Values from experiment

Fe (bcc) by measurement -> vacancy formation energy 154 kJ/mol